Values from experiment

In the laboratory, La1.6Sm0.4Zr2O7 (Fd-3m, powder, pyrochlore) shows a unit cell of a = 10.814 Å.

In the laboratory, Cu0.5Mn1.25Sn1.25S4 shows a unit cell of a = 10.43 Å.

In the laboratory, P0.31As0.69 (black phosphorus type, orthorhombic) shows a unit cell of a = 3.55 Å, b = 10.83 Å, c = 4.48 Å.

In the laboratory, Ca3Co4O9 (powder, b1 of two misfit sublattices) shows a unit cell of b = 4.569 Å.